LiNbO3 (ceramic, stoichiometric composition) by measurement -> ferroelectric Curie temperature 1210 °C
K0.5Na0.5NbO3 by measurement -> ferroelectric Curie temperature 415 °C
BaTiO3 (tetragonal to cubic) by measurement -> ferroelectric Curie temperature 125 °C
BaTiO3 (ceramic) by measurement -> ferroelectric Curie temperature 113 °C
RbH3(SeO3)2 by measurement -> ferroelectric Curie temperature -115 °C
BiFeO3 (ceramic, rhombohedral perovskite, approximate) by measurement -> ferroelectric Curie temperature 850 °C
LiTaO3 (grown from stoichiometric melt, approximate) by measurement -> ferroelectric Curie temperature 620 °C
WO3 (on heating, to antiferroelectric phase) by measurement -> ferroelectric Curie temperature -10 °C